Experiment gives LaMnO3 (powder, orthorhombic) a unit cell of a = 5.705 Å, b = 7.703 Å, c = 5.535 Å.
Experiment gives NbH2 (fcc) a unit cell of a = 4.566 Å.
Experiment gives La (Im-3m, bcc, high-temperature form, above 868 C) a unit cell of a = 4.26 Å.
Experiment gives W2B5 (hexagonal) a unit cell of a = 3 Å.
Experiment gives KN3 (F5_2) a unit cell of a = 6.1 Å, c = 7.07 Å.
Experiment gives BaNd2Ti3O10 a unit cell of a = 3.865 Å, b = 28.156 Å, c = 7.622 Å.
Experiment gives NaReF6 a unit cell of a = 8.18 Å.
Experiment gives HoAl3 (Pm-3m, Cu3Au type) a unit cell of a = 4.248 Å.
Experiments find that Rb3MoO3F3 (III, tetragonal, (NH4)3FeF6-type, 298 K) has a unit cell of a = 31.74 Å, c = 45.27 Å.
Experiments find that Ga (orthorhombic, A-centred) has a unit cell of a = 4.526 Å, b = 4.52 Å, c = 7.66 Å.
Experiments find that Th6Mn23 (Fm-3m, Th6Mn23 type) has a unit cell of a = 12.523 Å.
Experiments find that Cu2P2O7 (α) has a unit cell of a = 6.876 Å, b = 8.113 Å, c = 9.162 Å.
Experiment gives KCuCl3 (monoclinic) a unit cell of a = 4.031 Å, b = 13.788 Å, c = 8.732 Å.
Experiments find that Mn2O3 (orthorhombically distorted bixbyite, Pcab setting, 298 K) has a unit cell of c = 9.405 Å.
Experiment gives Zn5(CO3)2(OH)6 (hydrozincite) a unit cell of a = 13.62 Å, b = 6.3 Å, c = 5.42 Å.
Experiments find that Sr(OH)2 (Pnam setting) has a unit cell of a = 9.889 Å, b = 6.12 Å, c = 3.918 Å.